Values from experiment

- NbO2 (low-temperature phase (distorted rutile), low temperature): elastic constant C13 (measured) 171 GPa